According to lab measurements, MnWO4 (P2/c, NiWO4 type, shortest of three distances, for W-O) has a bond length of 1.8 Å.